Laboratory data

BN (ceramic, hexagonal) | measured | static permittivity 4.1
Al2O3 (ceramic, at 1 kHz, 99.9 wt% alumina ceramic) | measured | static permittivity 9.9
Bi0.71Ba0.29Fe0.696Ti0.297Zn0.007O3 (ceramic, eps33 at constant stress, poled, coarse-grained, 0.22 wt% MnO2) | measured | static permittivity 660
InSb (low frequency) | measured | static permittivity 18
KTaO3 (cubic, 300 K) | measured | static permittivity 239
Al2O3 (amorphous, film) | measured | static permittivity 7.7
SrTiO3 (ceramic, microwave frequency) | measured | static permittivity 300
Ba120Sr30Zn47Ta94Ti9O450 (ceramic, at 10 GHz) | measured | static permittivity 42
RbMnF3 (approximate, 100 Hz to 10 MHz, 298 K) | measured | static permittivity 8
FeO | measured | static permittivity 16
TiO2 (representative value, very low audio frequency, 298 K) | measured | static permittivity 100
Ba3.5PbNd9Ti18O54 (ceramic, at microwave frequency) | measured | static permittivity 91
CdS | measured | static permittivity 8.6
CaTiO3 (bulk crystalline, highest value) | measured | static permittivity 186
Sr6Nb4TiO18 (ceramic, at microwave frequency) | measured | static permittivity 43
Si (Fd-3m, diamond, 298 K) | measured | static permittivity 12